Experimental results

Researchers measured InAs (bulk, 300 K) and found that its band gap is 0.36 eV.

Researchers measured Cu2ZnGeS4 and found that its band gap is 1.95 eV.

Researchers measured Ga0.04In0.96As (direct; n-type, n = 1-4e17 cm-3, optical absorption, 300 K) and found that its band gap is 0.36 eV.

When LaCuOS (tetragonal, direct) is measured, the band gap is 3.14 eV.